When Au (Fm-3m, fcc, low-temperature limit (T to 0 K), calorimetric) is measured, the Debye temperature is 162.3 K.
When Dy (for T near half the Debye temperature, calorimetric) is measured, the Debye temperature is 155 K.
When RbCl (from room-temperature elastic constants, elastic, 298 K) is measured, the Debye temperature is 162 K.
Researchers measured Mg (crystalline state) and found that its Debye temperature is 390 K.
Researchers measured NbN0.84 (Fm-3m, B1, computed per mole of metal atoms, not per mole of all atoms, calorimetric) and found that its Debye temperature is 331 K.
When MnSi (P213, polycrystal, B20, zero field, 2-18 K fit including magnetic spin-wave term, calorimetric) is measured, the Debye temperature is 534 K.
Researchers measured Cs (limit as T approaches 0 K) and found that its Debye temperature is 38 K.
When Cu (Fm-3m, fcc) is measured, the Debye temperature is 333 K.
Researchers measured Au51Al34Yb15 (icosahedral quasicrystal (Tsai-type), calorimetric) and found that its Debye temperature is 168 K.
When Y3Fe5O12 (Ia-3d, powder, garnet, Fe at tetrahedral 24d site, from recoil-free fraction) is measured, the Debye temperature is 472 K.
Researchers measured Ag (from heat capacity near T = half theta, calorimetric) and found that its Debye temperature is 220 K.
When Th is measured, the Debye temperature is 168 K.
Researchers measured Mn0.79V0.23O (Fm-3m, NaCl type, defective oxygen sublattice) and found that its Debye temperature is 412 K.
Researchers measured RbI (from heat capacity at T near half the Debye temperature, calorimetric) and found that its Debye temperature is 115 K.
Researchers measured C24NO3(HNO3)2 (deuterated (DNO3), from in-plane resistivity, approximate Bloch-Gruneisen behaviour, in the basal plane, resistivity) and found that its Debye temperature is 168 K.
Researchers measured V and found that its Debye temperature is 380.15 K.